Measured properties

ZrO2 (film, tetragonal, CVD film) by measurement -> static permittivity 22
Ba4Nd2Ti4Ta6O30 (ceramic, tungsten bronze, at 1 MHz, sintered ceramic, 298 K) by measurement -> static permittivity 140
La(Zn0.5Ti0.5)O3 (ceramic, microwave frequency, sol-gel prepared) by measurement -> static permittivity 30
BaZn0.2967Ni0.025Ta0.6433Zr0.035O3 (ceramic, perovskite, microwave, about 10 GHz; approximate nominal composition) by measurement -> static permittivity 29
Zn1.9Ti0.15Zr0.75Fe0.2O4 (β) by measurement -> static permittivity 28
Bi2Ti3TeO12 (ceramic, at microwave frequency) by measurement -> static permittivity 44
Sr2TiO4 by measurement -> static permittivity 50
SiO2 (amorphous, fused quartz, at 6 GHz) by measurement -> static permittivity 3.82
Ba0.5Bi0.5Zn0.125Ti0.625Sc0.25O3 (ceramic, pseudocubic perovskite, nominal formula, 2 mol% Ba-deficient, 608 K) by measurement -> static permittivity 1120
PbTi0.4606Zr0.5194Cd0.01W0.01O3 (ceramic, poled, along poling axis, constant stress) by measurement -> static permittivity 560
PbTiO3 (at 1 kHz, approximate, 298 K) by measurement -> static permittivity 200
CaWO4 (ceramic, scheelite, microwave frequency) by measurement -> static permittivity 8.7
Al2O3 (sapphire, microwave substrate, in the basal plane) by measurement -> static permittivity 9.4
Na3Li2Nb5O15 (orthorhombic, along c, 298 K) by measurement -> static permittivity 100
PbTiO3 (ceramic) by measurement -> static permittivity 220
NH4H2PO4 (along a, 298 K) by measurement -> static permittivity 56
ZnS (polycrystal, static (DC), 298 K) by measurement -> static permittivity 8.4
Ca3SnSi2O9 (ceramic, microwave frequency) by measurement -> static permittivity 8.4
InAs (zincblende, 300 K) by measurement -> static permittivity 15.1
PbS (300 K) by measurement -> static permittivity 161
Sr3MgTa2O9 (ceramic, perovskite, at 7 GHz) by measurement -> static permittivity 22
Al2O3 (ceramic, microwave substrate) by measurement -> static permittivity 10
Mg4Nb1.9375V0.0625O9 (ceramic, at microwave frequency) by measurement -> static permittivity 11.6
CuCl (at 1 kHz, 298 K) by measurement -> static permittivity 9.8
Bi3.96Ti2.9W0.1O12 (ceramic, MnO2 added, 298 K) by measurement -> static permittivity 145
AlN (ceramic, at 10 GHz) by measurement -> static permittivity 9
Ba2Ti9O20 (ceramic, microwave, about 4 GHz) by measurement -> static permittivity 40
CdSe by measurement -> static permittivity 9.7
PbCO3 (along the axis labelled alpha, along alpha) by measurement -> static permittivity 25.4
Sr(Eu0.5Ta0.5)O3 (ceramic, at microwave frequency) by measurement -> static permittivity 30
Ba0.5Bi0.25Na0.25TiO3 (ceramic, tetragonal perovskite, at 1 MHz, over 90% dense, 298 K) by measurement -> static permittivity 390
K2HPO4 (at 2 MHz) by measurement -> static permittivity 9.1